| formula | pressure derivative of the bulk modulus, measured |
|---|---|
| BaFI | 5 |
| FeS2 (Pa-3, pyrite, 298 K) | 5.5 |
| SiC (F-43m, 3C) | 4.1 |
| WO3 | 9.4 |